Values from experiment

According to lab measurements, Au (for Au, 994 to 1239 K) has a diffusion prefactor D0 of 0.02 cm²/s.